Laboratory data

HgS (cinnabar) | lab-measured | unit cell a = 4.15 Å, c = 9.5 Å
BaTm2S4 (CaFe2O4 type) | lab-measured | unit cell a = 11.96 Å, b = 14.4 Å, c = 3.98 Å